- GaAs (F-43m, zincblende, along [001], 298 K): transverse speed of sound (measured) 3.34 km/s
- SiC (ceramic, armour-grade tile, density 3.154 g/cm3): transverse speed of sound (measured) 7.8 km/s
- TiO2 (P42/mnm, rutile, polarised along [001], along [100], 293 K): transverse speed of sound (measured) 5.424 km/s
- RbBr (Fm-3m, rock salt, Hill average of single-crystal constants, 295 K): transverse speed of sound (measured) 1.387 km/s
- Sr60Mg18Zn22 (amorphous): transverse speed of sound (measured) 1.592 km/s
- InP (long-wavelength limit, along [100]): transverse speed of sound (measured) 3.1 km/s
- Ag3AsS3 (proustite, polarised along [100], along [010], 293 K): transverse speed of sound (measured) 1.5 km/s
- NaCl (rock salt): transverse speed of sound (measured) 2.71 km/s
- (Mn0.04Fe0.77Mg0.12Ca0.08)3Al2Si3O12 (Ia-3d, garnet, displacement along [001], along [100]): transverse speed of sound (measured) 4.52 km/s
- ScAlO3 (polycrystal, bulk density 4.15 g/cm3): transverse speed of sound (measured) 4.86 km/s
- Cu (298 K): transverse speed of sound (measured) 2.27 km/s
- CaMgSi2O6 (diopside, displacement along [001], along [110]): transverse speed of sound (measured) 4.35 km/s
- Al5.1Li3Cu (icosahedral quasicrystal, along fivefold axis, 298 K): transverse speed of sound (measured) 3.7 km/s
- Mn2SiO4 (isotropic average, from elastic constants, 700 K): transverse speed of sound (measured) 3.512 km/s
- Al2O3 (corundum, isotropic average from elastic moduli, 298 K): transverse speed of sound (measured) 6.37 km/s
- Na2Al2Si3O10(H2O)2 (natrolite, quasi-transverse, displacement in the (100) plane, along [011]): transverse speed of sound (measured) 3.49 km/s
- MgF2 (along [001]): transverse speed of sound (measured) 4.22 km/s
- YBa2Cu3O7 (ceramic, polarised along c; sinter-forged, in the basal plane, 298 K): transverse speed of sound (measured) 2.66 km/s
- FeAl2O4 (Fd-3m, spinel, polarised along [1-10], along [110]): transverse speed of sound (measured) 3.123 km/s
- MgMnGeO4 (Pnma, polycrystal, olivine structure, bulk density 4.35 g/cm3): transverse speed of sound (measured) 3.62 km/s
- SrCl2 (Fm-3m, fluorite, isotropic Hill average from single-crystal elastic constants, 298 K): transverse speed of sound (measured) 2.173 km/s
- BaSO4 (barite, isotropic polycrystalline average): transverse speed of sound (measured) 2.27 km/s
- Pb5(SiO4)(VO4)2 (hexagonal, along c, 293 K): transverse speed of sound (measured) 1.73 km/s
- Fe2O3 (isotropic average): transverse speed of sound (measured) 4.16 km/s
- Na0.76Ca0.24Al1.24Si2.76O8 (plagioclase, displacement along [001], along [110]): transverse speed of sound (measured) 2.86 km/s
- GaP (F-43m, zincblende, along [100], 300 K): transverse speed of sound (measured) 4.13 km/s
- MgSiO3 (enstatite, isotropic average from elastic moduli, 298 K): transverse speed of sound (measured) 4.85 km/s
- CaMgSi2O6 (diopside, displacement along [100], along [001]): transverse speed of sound (measured) 3.95 km/s
- H2O (ice Ih, along c, 257 K): transverse speed of sound (measured) 1.81 km/s
- MgSiO3 (R-3, ilmenite, isotropic aggregate (VRH), 298 K): transverse speed of sound (measured) 5.9 km/s
- CaO (isotropic average from elastic moduli, 1200 K): transverse speed of sound (measured) 4.571 km/s
- Al2O3 (ceramic, AD995 alumina, density 3.88 g/cm3): transverse speed of sound (measured) 6.25 km/s